Experimental results

compound	thermal conductivity (experimental) [W/(m K)]
C (Fd-3m, diamond, type IIa, 200 K)	4000
Mg (hcp, 293 K)	171